composition, source, bond length [Å]
(NH4)2SiF6 (for Si-F), measured, 1.7
"EuMgF4 (Cmcm, for Mg-F)", measured, 2
"NH4HgCl3 (P4/mmm, tetragonal, for Hg-Cl)", measured, 2.3
AgCl (for Ag-Cl), measured, 2.8